Values from experiment

Experiment gives CdSO4 (293 K) a density of 4.692 g/cm³.
Experiments find that MoCl2 (given as specific gravity) has a density of 3.714 g/cm³.
Experiment gives Ca2P2O7(H2O)2 (triclinic) a density of 2.51 g/cm³.
Experiments find that (Ca0.04Na0.54K0.01)(Mg3.01Fe2.35Fe0.14Al1.37Mn0.03Ti0.02Li0.02Cr0.02)(Si5.95Al2.05)O22(OH)2 (Pnma, gedrite) has a density of 3.29 g/cm³.
Experiments find that CuY3GeS7 (hexagonal, calculated from X-ray cell) has a density of 4.314 g/cm³.
Experiments find that Mg (99.8% purity, given as specific gravity, 293 K) has a density of 1.74 g/cm³.
Experiments find that TaF5 (C2/m, monoclinic) has a density of 5.19 g/cm³.
Experiment gives SiO2 (C2221, α-tridymite, natural mineral) a density of 2.26 g/cm³.
Experiment gives P (molecular P4) a density of 1.82 g/cm³.
Experiments find that CaB3O3(OH)5(H2O)4 (inyoite) has a density of 1.88 g/cm³.
Experiment gives TiO2 (tetragonal) a density of 4.18 g/cm³.
Experiment gives Cu (nominal density) a density of 8.96 g/cm³.
Experiments find that LiH (cubic, 298 K) has a density of 0.78 g/cm³.
Experiments find that Al2O3 (trigonal (ruby, sapphire)) has a density of 3.99 g/cm³.
Experiment gives Ta (initial density of shock-compression samples) a density of 16.65 g/cm³.
Experiments find that KZn4Ga5Se12 (calculated from lattice parameters) has a density of 4.908 g/cm³.